Reported measurements

When Dy2Fe3Si5 is measured, the Néel temperature is 4 K.

Researchers measured PrBa2Cu3O7 (orthorhombic Cu-1212C type, ordering of Pr moments, for Pr) and found that its Néel temperature is 17 K.

Researchers measured Fe3(PO4)2(OH)3(H2O)5 (powder, ferristrunzite, natural mineral sample) and found that its Néel temperature is 43 K.

When Eu (Im-3m, bcc) is measured, the Néel temperature is 89 K.

Researchers measured AmO2 (polycrystal, fcc, susceptibility transition; no ordering seen by neutron diffraction or Mössbauer) and found that its Néel temperature is 8.5 K.

When Pb3Fe2WO9 (powder, cubic perovskite, approximate) is measured, the Néel temperature is 344 K.

When CdPdF4 (Pa-3, CaF2 variant) is measured, the Néel temperature is 80 K.

Researchers measured Sr2CoOsO6 (double perovskite, lower transition, Co moments freeze into canted state) and found that its Néel temperature is 67 K.

Researchers measured Er2Ti2O7 (Fd-3m, pyrochlore, zero field) and found that its Néel temperature is 1.2 K.

Researchers measured Gd2Ti2O7 (Fd-3m, pyrochlore, upper of two magnetic transitions) and found that its Néel temperature is 1 K.

When ZnCr2Se4 (Fd-3m, spinel, helical spin structure) is measured, the Néel temperature is 20 K.

When HoPt2Al3 (Cmmm, YPt2Al3 type) is measured, the Néel temperature is 5.5 K.

Researchers measured Mn0.76Pd0.24 (γ (fcc-type disordered alloy), approximate value) and found that its Néel temperature is 250 K.

Researchers measured FeO and found that its Néel temperature is 188.5 K.

Researchers measured GdCo2Ge2 and found that its Néel temperature is 40 K.

When La1.67Sr0.33NiO4 is measured, the Néel temperature is 180 K.

When La2CuO4 (vacuum annealed, stoichiometric) is measured, the Néel temperature is 320 K.

Researchers measured CrS1.17 and found that its Néel temperature is 153 K.

When LaMn3Cr4O12 (A-site ordered perovskite, A'-site Mn sublattice) is measured, the Néel temperature is 50 K.

When K2ReCl6 (heat capacity maximum) is measured, the Néel temperature is 11.9 K.

When Rb3Mn2Cl7 (I4/mmm, Sr3Ti2O7 type, three-dimensional ordering, approximate) is measured, the Néel temperature is 64.5 K.

When NiO (bulk) is measured, the Néel temperature is 523 K.

Researchers measured PbVO3 (tetragonal perovskite, two-dimensional antiferromagnetic order) and found that its Néel temperature is 43 K.

Researchers measured Cr2O3 (rhombohedral) and found that its Néel temperature is 310 K.